Laboratory data

| formula | density [g/cm³], measured |
|---|---|
| H2SeO4 (orthorhombic) | 2.9 |
| KCl | 1.98 |
| Cu2GeCr4Se9 (tetragonal, experimental density) | 5.57 |
| CsAl(SO4)2(H2O)12 | 1.945 |
| Cu(UO2)3(SeO3)3(OH)2(H2O)7 (marthozite, measured specific gravity) | 4.4 |
| LiAs | 3.77 |
| P (molecular P4) | 1.82 |
| AlNH4(SO4)2 (298 K) | 2.4 |